Laboratory data

## CrO2F2
Measured results
melting point: 30 °C

## SOBr2
Measured results
melting point: -52 °C

## NaAlSi3O8 (albite, congruent, at 1 atm)
Measured results
melting point: 1120 °C

## Na2S3
Measured results
melting point: 235 °C